Values from experiment

KAl2(AlSi3)O10(OH)2 (muscovite) | measured | elastic constant C33 60 GPa
Ca10(PO4)6F2 (apatite) | measured | elastic constant C33 178 GPa
Ag3AsS3 (proustite) | measured | elastic constant C33 37 GPa
NiS (antiferromagnetic semimetal phase, below the first-order transition) | measured | elastic constant C33 190 GPa
Zn (77 K) | measured | elastic constant C33 67.66 GPa
Sn (tetragonal, adiabatic, 288 K) | measured | elastic constant C33 95.5 GPa
Gd (P63/mmc, hcp, 298 K) | measured | elastic constant C33 71.2 GPa
AlN (film, along c) | measured | elastic constant C33 395 GPa
Na0.396K0.005Mg0.537Ca0.550Fe0.072Cr0.022Ti0.007Mn0.001Al0.433Si1.971O6 (omphacite, hydrous, ~710 ppm water, 298 K) | measured | elastic constant C33 249.6 GPa
SiO2 (α-quartz, 298 K) | measured | elastic constant C33 106.1 GPa
Mn2SiO4 (700 K) | measured | elastic constant C33 195.3 GPa
GaSe (P-6m2, ε) | measured | elastic constant C33 31.8 GPa
SiO2 (trigonal) | measured | elastic constant C33 108 GPa
Mg1.8Fe0.2SiO4 (olivine, isothermal, 298 K) | measured | elastic constant C33 234.2 GPa
Fe2SiO4 (fayalite (olivine), 298 K) | measured | elastic constant C33 232 GPa
Ag3AsS3 (R3c, proustite, 298 K) | measured | elastic constant C33 39.8 GPa